CuSCN (β, donor impurity band, excess Cu about 9%, weak optical edge, for Cu) by measurement -> defect level above the valence band 1.3 eV
InP (acceptor, for Fe) by measurement -> defect level above the valence band 0.73 eV
Si (acceptor, deep level, for O) by measurement -> defect level above the valence band 0.41 eV
Ge (acceptor ionization energy, for In) by measurement -> defect level above the valence band 0.011 eV